Measured properties

As measured, Co(NH3)4Cl3 (cis isomer of [Co(NH3)4Cl2]Cl) is found to have a formation enthalpy of -874.9 kJ/mol.
WO3 (triclinic) was studied experimentally, and its formation enthalpy equals -843 kJ/mol.
As measured, AlO(OH) (diaspore, recommended value, 298 K) is found to have a formation enthalpy of -1002.7 kJ/mol.
As measured, MgO (cubic, 298 K) is found to have a formation enthalpy of -601.6 kJ/mol.
As measured, NiSb (γ) is found to have a formation enthalpy of -66.2 kJ/mol.
As measured, CuBi3Se5 (298 K) is found to have a formation enthalpy of -248.6 kJ/mol.
As measured, MnCl2(NH3) is found to have a formation enthalpy of -602 kJ/mol.
As measured, Ba3Sb2 is found to have a formation enthalpy of -733 kJ/mol.
CdTiO3 (298 K) was studied experimentally, and its formation enthalpy equals -1231 kJ/mol.
As measured, Tl2O (298.15 K) is found to have a formation enthalpy of -169 kJ/mol.
SiO2 (α-tridymite, orthorhombic, 298 K) was studied experimentally, and its formation enthalpy equals -907.5 kJ/mol.
As measured, LiN3 (298 K) is found to have a formation enthalpy of 10.8 kJ/mol.
As measured, LaNi4Fe (P6/mmm, CaCu5 type, 298 K) is found to have a formation enthalpy of -129.7 kJ/mol.
As measured, Ca10(PO4)6F2 (fluoroapatite, 298 K) is found to have a formation enthalpy of -13744 kJ/mol.
As measured, Na2CrO4 (298 K) is found to have a formation enthalpy of -1334 kJ/mol.
Cr2Al (C11) was studied experimentally, and its formation enthalpy equals -32.7 kJ/mol.